Experimental results

[experimental] FeO (Fm-3m, NaCl type, nearest cation-cation distance, for Fe-Fe): bond length = 3.03 Å
[experimental] Li2BeSiO4 (C2221, γ, mean, quenched from 1100 C, for Be-O): bond length = 1.647 Å
[experimental] KH2PO4 (I-42d, tetragonal, shorter of two K-O distances, for K-O, 298 K): bond length = 2.825 Å
[experimental] Hg2(NO3)2(H2O)2 (for Hg-Hg): bond length = 2.54 Å
[experimental] Al(OH)3 (gibbsite, mean octahedral distance, for Al-O): bond length = 1.91 Å
[experimental] Li22Si5 (F-43m, for Li-Si): bond length = 2.573 Å
[experimental] VO2 (P42/nmc, powder, VO2(A), shortest of six V-O distances, for V-O): bond length = 1.784 Å
[experimental] LuBr3 (for Lu-Br): bond length = 2.792 Å
[experimental] Co(NO)2(S3N) (P21/c, for S-S): bond length = 2 Å
[experimental] Ni3V2O8 (Cmce, powder, for V-O): bond length = 1.71 Å
[experimental] Cs2CrCl5(H2O)4 (C2/m, for Cr-Cl): bond length = 2.302 Å
[experimental] TiCl3 (α, for Ti-Cl): bond length = 2.5 Å
[experimental] NiScSi3 (Amm2, for Ni-Si): bond length = 2.18 Å
[experimental] CaMgSi2O6 (C2/c, diopside, C-centered clinopyroxene, mean of 8, M2 site, for Ca-O): bond length = 2.498 Å
[experimental] PbO2 (for Pb-O): bond length = 2.16 Å
[experimental] Rb2Cr2O7 (P-1, triclinic, shortest Rb-O distance, for Rb-O): bond length = 2.857 Å